Values from experiment

## Be (polycrystal, hcp, hot-pressed, compressive modulus, 293 K)
Experimental results
Young's modulus: 288.3 GPa

## SiO2 (amorphous, drawn silica fibre, 298 K)
Experimental results
Young's modulus: 73.5 GPa

## W (wire)
Experimental results
Young's modulus: 406 GPa

## Al (polycrystal, commercially pure)
Experimental results
Young's modulus: 71 GPa

## C (graphene, bilayer graphene, in the basal plane)
Experimental results
Young's modulus: 1040 GPa

## C (Fd-3m, diamond, approximate round value)
Experimental results
Young's modulus: 1000 GPa

## C (monolayer, graphene, suspended doubly clamped strip, in the basal plane)
Experimental results
Young's modulus: 800 GPa

## Al0.6Sc0.4N (typical value)
Experimental results
Young's modulus: 230 GPa

## CdTe (F-43m, zincblende)
Experimental results
Young's modulus: 37 GPa

## Au (derived from single-crystal elastic compliances, along [100])
Experimental results
Young's modulus: 42.9 GPa

## B (thermally formed fibers)
Experimental results
Young's modulus: 400 GPa

## Hg0.64Cd0.36Se (film, on GaSb (211)B substrate)
Experimental results
Young's modulus: 60 GPa

## Co (hexagonal)
Experimental results
Young's modulus: 206 GPa

## Cu (along [111])
Experimental results
Young's modulus: 191.1 GPa

## Al (reinforcement filament or whisker)
Experimental results
Young's modulus: 75.8 GPa

## MoSe2 (monolayer, in the basal plane)
Experimental results
Young's modulus: 177.2 GPa